Laboratory data

compound	ferroelectric Curie temperature (measured) [K]
Ba2.06Na0.88Nb5O15 (tungsten bronze)	853
KH2PO4 (free crystal, acoustic mode frequency reaches zero)	122
Cd3MgNb2O9 (perovskite)	578
CsH2AsO4	149
PbBi2Nb2O9 (ceramic)	833
PbTiO3 (ceramic, tetragonal)	763
LiTaO3	933
PbZr0.95Ti0.05O3	493
Li0.1Na0.9NbO3 (ceramic, on heating)	627
CsH2PO4 (extrapolated onset)	149.3
K2SeO4	93
SbSI	290
BaTiO3 (cubic-tetragonal equilibrium transition temperature)	393
Mn3B7O13Cl (boracite, cubic -43m to orthorhombic mm2 transition)	680
NaPb2Nb5O15 (tetragonal)	412
Rb2ZnCl4 (improper, incommensurate to commensurate lock-in transition)	192